Values from experiment

compound	hyperfine field (measured) [T]
Fe2O3 (α, in wall painting, for Fe, 298 K)	51
Li0.5Mg0.3Cr1.25Fe1.05O4 (ceramic, spinel, tetrahedral A site, for Fe, 77 K)	47
Fe2B (polycrystal, phase in multiphase ribbon annealed at 500 C, for Fe, 298 K)	22
Mg0.5Mn0.5Fe2O4 (second of two superimposed spectra, for Fe, 293 K)	44
FeO(OH) (akaganeite, one of three components, for Fe, 4.2 K)	48
BaFe12O19 (P63/mmc, polycrystal, magnetoplumbite, 2a octahedral site, for Fe, 298 K)	50
Fe3Ga (Fm-3m, DO3, D site, extrapolated to 0 K, for Fe, 0 K)	36
NdCo12B6 (18g site, doped with 0.5 wt% 57Fe, for Fe, 4.2 K)	7
Na3RuO4 (approximate value, for Ru)	60
Fe0.53Ni0.47 (fcc, average over disordered alloy, approximate, for Fe, 298 K)	31
Mg0.9Y0.1Fe1.967O4 (powder, spinel, tetrahedral A site, average of distribution, fine-grained sol-gel powder, for Fe, 10 K)	51
BaFe12O19 (P63/mmc, M structure (magnetoplumbite), octahedral site, 6 ions, spin up, for Fe, 300 K)	42
MnBi (low-temperature phase (LTP), for Bi)	180
Fe (pure iron reference sample, for Fe)	33
YFe0.04Co3.96B (6i site, for Fe, 295 K)	15
Fe2.91Sn0.09O4 (powder, spinel, octahedral B0 site, 55 nm particles, for Fe, 300 K)	48
FeS (P63/mmc, NiAs type, large particles, for Fe)	32
Fe (for Fe, 0 K)	34
Y3Fe5O12 (Ia-3d, garnet, tetrahedral site, for Fe, 298 K)	39
Fe (ferrite, for Fe, 297 K)	33
Fe3O4 (magnetite, Fe site with isomer shift 0.54 mm/s, for Fe, 77 K)	53
Fe2O3 (maghemite (γ), B (octahedral) site, for Fe, 450 K)	46
HoCu2Si2 (from fit to nuclear Schottky peak, antiferromagnetic state, for Ho)	500
Fe2.1Mn0.9Al (Fm-3m, L21, Fe X-sublattice, low-field sextet; sample also contains fct phase, for Fe, 80 K)	25
Fe (powder, α, residual Fe in Tb-Fe powder milled 12 h, for Fe, 298 K)	33
Pr2Fe14B (8j2 site, for Fe, 298 K)	34
BaFe11MnO19 (powder, hexaferrite, 2a site, for Fe, 300 K)	50
Fe2.25Mn0.75Si (powder, A,C sites, one of five components, for Fe, 4.2 K)	18
SmFeO3 (Pnma, powder, orthorhombic perovskite, for Fe, 77 K)	56
CoGa1.7Fe0.3O4 (Fd-3m, spinel, tetrahedral A site, mean value, zero applied field, low temperature, for Fe)	47
Fe2.988O4 (powder, magnetite, tetrahedral Fe3+ site, cation-deficient, for Fe, 573 K)	42
GdFe2 (highest-frequency of three lines, for Fe, 4.2 K)	26